Values from experiment

As measured, LiNbO3 (at 633 nm, in the basal plane, 298 K) is found to have a refractive index of 2.297.
NH4H2PO4 (at 546 nm, in the basal plane, 298 K) was studied experimentally, and its refractive index equals 1.526.
NaN3 (along c) was studied experimentally, and its refractive index equals 1.52.
SiO2 (at 589 nm, moganite, greatest principal value) was studied experimentally, and its refractive index equals 1.531.
Al2O3 (R-3c, sapphire, Ti3+-doped laser crystal) was studied experimentally, and its refractive index equals 1.76.
LiF (at 300 nm, cubic, 298 K) was studied experimentally, and its refractive index equals 1.4087.
As measured, KAlSi3O8 (at 589 nm, microcline, single value listed for anisotropic crystal) is found to have a refractive index of 1.53.
YAlO3 (Nd-doped, along c) was studied experimentally, and its refractive index equals 1.94.